When Fe2O3 (R-3c, hematite, approximate; loss of spin-canted magnetisation) is measured, the Néel temperature is 685 °C.

Researchers measured FeBO3 (57Fe-enriched) and found that its Néel temperature is 75.8 °C.

Researchers measured MnAu2 (spiral antiferromagnet, low field) and found that its Néel temperature is 90 °C.

When FeTiO3 (ilmenite) is measured, the Néel temperature is -218 °C.

When NiS (P63/mmc, α, NiAs type, coincides with metal-nonmetal transition) is measured, the Néel temperature is -13 °C.

Researchers measured NiO and found that its Néel temperature is 265 °C.

Researchers measured Bi0.6La0.4FeO3 (powder) and found that its Néel temperature is 375 °C.